ErPd2Sn
Bandgap: 0 eV

ErMo6S8
Bandgap: 0 eV